Cs2Ga(H2PO4)(HPO4)2(H3PO4)(H2O)0.5 (tetragonal, X-ray density) | experimental | density 2.613 g/cm³
Tl | experimental | density 11.88 g/cm³
YLiF4 (tetragonal, Nd-doped laser crystal) | experimental | density 3.99 g/cm³
BaSe (Fm-3m, B1) | experimental | density 5.02 g/cm³
Pb (Fm-3m, fcc, 293 K) | experimental | density 11.34 g/cm³
BrF5 (solid) | experimental | density 3.09 g/cm³
MnFe2(PO4)2(OH)2(H2O)6 (P-1, strunzite, calculated from X-ray cell) | experimental | density 2.581 g/cm³
TiC | experimental | density 4.93 g/cm³